Reported measurements

Experiments find that Na2CO3(H2O)7 (rhombic pseudohexagonal, 293 K) has a density of 1.5 g/cm³.